C (P63/mmc, graphite, 298 K) by measurement -> heat capacity 8.6 J/(mol K)